Reported measurements

Measurements on Na (sublimation enthalpy at 298 K, 298 K) yield a cohesive energy of 107.8 kJ/mol.
By experiment, one obtains for Cr (atomisation enthalpy at 298 K, from standard state, 298 K) a cohesive energy of 396.6 kJ/mol.
By experiment, one obtains for Th (enthalpy of atomisation at 298 K, from standard state, 298 K) a cohesive energy of 575.3 kJ/mol.
Measurements on Cr (heat of atomization) yield a cohesive energy of 396.6 kJ/mol.